Values from experiment

Researchers measured Al0.4Hf0.6NbTaTiZr (from compression stress-strain curve, 1073 K) and found that its Young's modulus is 48.8 GPa.
When WC (P-6m2, WC type, printed only as modulus) is measured, the Young's modulus is 683 GPa.